Laboratory data

AlSb (at 1600 nm) | lab-measured | refractive index 3.28
CsCr(SO4)2(H2O)12 (at 431 nm, alum, 279 to 285 K) | lab-measured | refractive index 1.4928
Pb(PO3)2 (amorphous, at 546.06 nm, melt-quenched glass) | lab-measured | refractive index 1.772
InF3 (at 589 nm, in the basal plane) | lab-measured | refractive index 1.449